Values from experiment

(NH4)2MnCl4(H2O)2 (P42/mnm, K2CuCl4(H2O)2 type, tetragonal) | experimental | unit cell a = 7.529 Å
Ba3Zn0.1Co0.9NbTaO9 (ceramic, perovskite, hexagonal cell) | experimental | unit cell a = 5.775 Å, c = 7.087 Å
Li2SO4(H2O) (298 K) | experimental | unit cell a = 5.455 Å, b = 4.869 Å, c = 8.176 Å
SbSI (paraelectric, orthorhombic) | experimental | unit cell a = 8.527 Å, b = 4.092 Å, c = 10.145 Å
Mn5Si2 (tetragonal) | experimental | unit cell a = 8.91 Å, c = 8.716 Å
Co2P4O12 (Cu2P4O12 type cyclotetraphosphate) | experimental | unit cell a = 11.815 Å, b = 8.31 Å
Mg2La7Si6O23(OH)3 (R3c) | experimental | unit cell a = 10.77 Å, c = 38.4 Å
TaSe2 (3R) | experimental | unit cell a = 3.428 Å
Ca5(PO4)3Br (P63/m, apatite) | experimental | unit cell a = 9.761 Å, c = 6.739 Å
TmNi2.9Ga2.1 (P6/mmm, HoNi2.6Ga2.4 type) | experimental | unit cell a = 8.65 Å, c = 4.11 Å
Ho2Se3 (Sc2S3 type) | experimental | unit cell a = 11.412 Å, b = 8.133 Å, c = 24.27 Å
LiInGe (cubic) | experimental | unit cell a = 6.304 Å